Reported measurements

Experiment gives Fe2Al4Si5O18 (P6/mcc, Fe-indialite (beryl type), 298 K) a unit cell of a = 9.86 Å, c = 9.285 Å. Experiments find that U (β (tetragonal), 993 K) has a unit cell of a = 10.759 Å, c = 5.656 Å. Experiment gives Pb5Na2 (Pm-3m, L1_2 (AuCu3 type), composition approximate) a unit cell of a = 4.87 Å. Experiment gives K4Ni(NO2)6 (J2_1 or related cubic structure) a unit cell of a = 10.51 Å. Experiments find that Y3Al3Fe2O12 (Ia-3d, powder, garnet) has a unit cell of a = 12.15 Å. Experiment gives Cu2Ce2(UO2)(CO3)5(OH)2(H2O)1.5 (P6/mmm, astrocyanite-(Ce), natural, Nd-bearing) a unit cell of a = 14.96 Å, c = 26.86 Å. Experiments find that Cr1.95Fe0.05Al (298 K) has a unit cell of a = 2.995 Å, c = 8.658 Å. Experiments find that Er(OH)3 (hexagonal) has a unit cell of a = 6.225 Å, c = 3.51 Å. Experiment gives Ge0.2Na0.8Sb0.8Te1.8 (cubic, quenched, metastable) a unit cell of a = 6.282 Å. Experiments find that GdCrB4 (298 K) has a unit cell of c = 3.494 Å. Experiments find that Mg(ClO4)2(H2O)6 (H4_11 type) has a unit cell of a = 15.55 Å, c = 5.27 Å. Experiment gives LiFeAs (P4/nmm, tetragonal, 215 K) a unit cell of a = 3.791 Å, c = 6.364 Å. Experiment gives K3Na4(SiF6)3BF4 (knasibfite) a unit cell of a = 5.522 Å, b = 17.106 Å, c = 9.175 Å. Experiments find that U (Im-3m, gamma, bcc, 1078 K) has a unit cell of a = 3.524 Å. Experiments find that NOPtF6 (powder, cubic) has a unit cell of a = 10.112 Å. Experiment gives CuCe3SnS7 (hexagonal) a unit cell of c = 6.015 Å. Experiment gives LiAlSiO4 (β) a unit cell of a = 5.27 Å, c = 11.25 Å. Experiments find that NaV2O5 has a unit cell of a = 11.312 Å, b = 3.611 Å, c = 4.803 Å. Experiments find that KTiOAsO4 has a unit cell of a = 13.127 Å. Experiment gives SmCl3(H2O)6 (298 K) a unit cell of a = 9.67 Å. Experiment gives Mg2(BO3)1.14F0.58 (α) a unit cell of a = 20.44 Å, b = 4.53 Å, c = 11.8 Å. Experiments find that Mn4N (Pm-3m, Fe4N type, N-rich limit of homogeneity range) has a unit cell of a = 3.868 Å. Experiments find that V40Ti25Cr35 (Im-3m, bcc) has a unit cell of a = 3.024 Å. Experiments find that Ge0.07GaN (P63mc, film, wurtzite, sputtered at 300 C, 120 W) has a unit cell of a = 3.19 Å, c = 5.18 Å. Experiments find that Cu4.7Ag3.3GeS6 (putzite, cubic) has a unit cell of a = 10.125 Å. Experiments find that MnPb2F6 (P42/nbc, powder, tetragonal) has a unit cell of a = 7.98 Å, c = 16.92 Å. Experiment gives Ti (P63/mmc, α, hcp) a unit cell of a = 2.951 Å, c = 4.684 Å. Experiments find that NaB5O8(H2O)5 (sborgite, synthetic) has a unit cell of a = 11.1 Å, b = 16.35 Å, c = 13.59 Å. Experiment gives BaBr2(H2O)2 a unit cell of a = 10.449 Å, b = 7.204 Å, c = 8.385 Å. Experiment gives Mn2GeS4 (orthorhombic) a unit cell of a = 12.796 Å. Experiment gives Ba0.96K0.04BiO3 (orthorhombic perovskite, Immm, 300 K) a unit cell of a = 6.137 Å, b = 6.13 Å, c = 8.663 Å. Experiments find that Ca0.997Mg0.273Fe0.676Mn0.054(CO3)2 (R-3, ankerite) has a unit cell of a = 4.831 Å, c = 16.166 Å.